{"formula": "Na3RuO4 (4.2 K)", "source": "measured", "magnetic order": "antiferromagnetic"}
{"formula": "Sr2IrO4 (canted, with weak ferromagnetism)", "source": "measured", "magnetic order": "antiferromagnetic"}